Experimental results

Experiments find that Ti (Im-3m, β, bcc) has a unit cell of a = 3.31 Å.

Experiment gives Si3N4 (P31c, alpha) a unit cell of a = 7.766 Å, c = 5.6 Å.

Experiment gives Tb2Fe17C2.5 (R-3m, Th2Zn17 type, C content approximate, 298 K) a unit cell of a = 8.67 Å, c = 12.64 Å.

Experiments find that PrCoGe (P4/nmm, PbFCl type) has a unit cell of a = 4.181 Å, c = 6.842 Å.

Experiments find that TlBr (cubic) has a unit cell of a = 3.97 Å.

Experiments find that Ru2Ge3 (orthorhombic Ru2Ge3 type) has a unit cell of c = 5.718 Å.

Experiment gives Bi5Nb3O15 (I4/mmm, Aurivillius m=1.5, tetragonal) a unit cell of a = 3.85 Å, c = 20.9 Å.

Experiments find that Ir4Ge5 (chimney-ladder, tP36) has a unit cell of a = 5.615 Å, c = 18.31 Å.

Experiment gives FeSbS (gudmundite (E0_7)) a unit cell of a = 10 Å, b = 5.93 Å, c = 6.73 Å.

Experiments find that BaMnO3 (P63mc, α, BaNiO3 type) has a unit cell of a = 5.672 Å.

Experiment gives Mg0.5Mn0.5Fe2O4 (Fd-3m, spinel) a unit cell of a = 8.455 Å.

Experiments find that KCa4Nb3Ti2O16 has a unit cell of a = 3.833 Å, b = 3.856 Å, c = 45 Å.